Measured properties

Ir (polycrystal, 291 to 373 K) by measurement -> linear thermal expansion coefficient 6.6 10⁻⁶/K
GaN (P63mc, wurtzite, approximate, along a, 300 K) by measurement -> linear thermal expansion coefficient 4.5 10⁻⁶/K